Values from experiment

[measured] Y3Fe5O12 (Ia-3d, powder, garnet, tetrahedral 24(d) site, for Fe, 298 K): hyperfine field = 39.3 T
[measured] GdCo3FeB (6i1 site, for Fe, 298 K): hyperfine field = 12.6 T
[measured] Fe (dilute impurity in iron host, for Tl): hyperfine field = 18.5 T
[measured] Fe2O3 (R-3c, polycrystal, α, haematite, for Fe, 300 K): hyperfine field = 51.18 T
[measured] Gd2Fe14B (16k1 site, for Fe, 298 K): hyperfine field = 30.3 T
[measured] Fe3O4 (magnetite, octahedral B site, in sea-water outer corrosion layer, for Fe, 295 K): hyperfine field = 45.6 T
[measured] CeCo4B (2c site, for Co, 4.2 K): hyperfine field = 0.25 T
[measured] Ni (dilute 100Rh probe impurity in bulk Ni, for Rh): hyperfine field = 20.2 T
[measured] Ca0.5La0.5FeO2.618 (powder, perovskite, octahedral Fe3+, S=5/2, second component, for Fe): hyperfine field = 48.85 T
[measured] GdAl2 (for Gd): hyperfine field = 22 T
[measured] FeO(OH) (powder, feroxyhite, bulk component of microcrystals, surface component subtracted, zero applied field, for Fe, 5 K): hyperfine field = 52.5 T
[measured] Co2MnSn (Fm-3m, film, L2_1, Sn site, approximate peak of distribution, film grown at 500 °C, for Sn, 298 K): hyperfine field = 10 T
[measured] Fe2O3 (hematite, for Fe, 295 K): hyperfine field = 51.75 T
[measured] Ti0.9Fe0.1O2 (P42/mnm, polycrystal, rutile, Fe3+ distributed sextet, for Fe, 4.3 K): hyperfine field = 41 T
[measured] La0.34Ca0.66FeO2.67 (octahedral site, for Fe, 295 K): hyperfine field = 51 T
[measured] MnFe2O4 (polycrystal, smaller-field, stronger of two overlapping sextets, for Fe, 293 K): hyperfine field = 45 T
[measured] Fe (film, bulk-like layers, 21-layer Fe(110) film on W(110), prepared at 90 K, for Fe): hyperfine field = 32.3 T
[measured] Y2Fe17 (R-3m, Th2Zn17 type, 18f site, for Fe, 77 K): hyperfine field = 26.8 T
[measured] Y3Fe5O12 (Ia-3d, garnet, d site, at liquid air temperature, for Fe): hyperfine field = 46 T
[measured] Gd2Fe14B (8j1 site, for Fe, 298 K): hyperfine field = 27.9 T
[measured] AgFe2S3 (sternbergite, tetrahedral Fe2.5+, for Fe, 298 K): hyperfine field = 27.8 T
[measured] Fe3Ga (Fm-3m, DO3, A site, extrapolated to 0 K, for Fe, 0 K): hyperfine field = 23 T
[measured] Fe (dilute impurity in iron host, for U): hyperfine field = 56 T
[measured] Fe2O3 (α (haematite), sextet, for Fe, 300 K): hyperfine field = 51.18 T